Measured properties

| formula | unit cell, measured |
|---|---|
| PdBe5 (F-43m, face-centred cubic) | a = 5.994 Å |
| BaCeO3 (orthorhombic perovskite) | a = 8.777 Å, b = 6.236 Å, c = 6.216 Å |
| NbC0.71 (Fm-3m, cubic B1) | a = 4.431 Å |
| MnLu2S4 (Fd-3m, spinel) | a = 10.921 Å |